Experimental results

LiI (at 589 nm, cubic, 298 K) was studied experimentally, and its refractive index equals 1.955. As measured, Mn2Cl(OH)3 (at 589 nm, kempite, middle principal value) is found to have a refractive index of 1.695. As measured, PbF2 (film, at 300 nm, substrate at 30 C) is found to have a refractive index of 1.98. As measured, ZnSiN2 (film, at 676.4 nm, TM guided mode, assumed to be n_y, in the basal plane) is found to have a refractive index of 2.18. As measured, Be3Al2Si6O18 (at 589 nm, beryl, natural gem, along c) is found to have a refractive index of 1.57. LiNbO3 (at 633 nm, along c) was studied experimentally, and its refractive index equals 2.189. As measured, NiSi2 (film, at 213.8 nm, polycrystalline film) is found to have a refractive index of 1.581. As measured, CuGaTe2 (I-42d, chalcopyrite) is found to have a refractive index of 3.3. NH4H2AsO4 (at 300 nm, in the basal plane) was studied experimentally, and its refractive index equals 1.6401. As measured, KCa4FSi8O20(H2O)8 (apophyllite, Li light, optically positive sample, along c) is found to have a refractive index of 1.534. Si35N3O62 (amorphous, film, PECVD film at 300 C, Auger composition, hydrogen not counted, 298 K) was studied experimentally, and its refractive index equals 1.45. As measured, H2O (at 25000 nm, ice) is found to have a refractive index of 1.33. As measured, NH4HS (P4/nmm, at 589 nm, B10) is found to have a refractive index of 1.74. As measured, CaSO4 (at 589 nm, anhydrite, greatest principal value) is found to have a refractive index of 1.6163. NaMg3Al6B3Si6O27(OH)4 (R3m, at 589 nm, dravite, along c) was studied experimentally, and its refractive index equals 1.611. Al2SiO5 (at 589 nm, andalusite, mean of principal indices) was studied experimentally, and its refractive index equals 1.638. As measured, Mg(ClO4)2(H2O)6 (at 589 nm, in the basal plane) is found to have a refractive index of 1.482. K2Mg(CO3)2(H2O)4 (at 589 nm, middle principal value) was studied experimentally, and its refractive index equals 1.485. LiIO3 (at 946 nm, in the basal plane) was studied experimentally, and its refractive index equals 1.861. KFe(SO4)2(H2O)4 (P21/c, at 589 nm, goldichite, middle principal value) was studied experimentally, and its refractive index equals 1.602. NaSmF4 (P-6, hexagonal, in the basal plane) was studied experimentally, and its refractive index equals 1.492. As measured, KH2PO4 (at 404.656 nm, relative to air, in the basal plane, 298 K) is found to have a refractive index of 1.5234. As measured, AlN (at 589 nm, hexagonal, along c) is found to have a refractive index of 2.18. As measured, Na2Mg(SO4)2(H2O)4 (P21/c, at 589 nm, bloedite, greatest principal value) is found to have a refractive index of 1.487. As measured, CdTe (F-43m, at 5100 nm, zincblende) is found to have a refractive index of 2.684. TiO2 (at 589 nm, rutile, least principal value) was studied experimentally, and its refractive index equals 2.62. ZnO (film, at 450 nm, evaporated layer) was studied experimentally, and its refractive index equals 2.11. As measured, Hg(CN)2 (at 589 nm, least principal value) is found to have a refractive index of 1.492. Mn4Be3Si3O12S (at 589 nm, helvite) was studied experimentally, and its refractive index equals 1.739. Ca2SiO4 (P21/c, at 589 nm, larnite, middle principal value) was studied experimentally, and its refractive index equals 1.715. As measured, Ge2Sb2.5Te5 (film, at 830 nm, crystalline state) is found to have a refractive index of 5.7. CaAl2Si4O12(H2O)3.5 (at 589 nm, leonhardite, partially dehydrated natural laumontite, middle principal value) was studied experimentally, and its refractive index equals 1.513.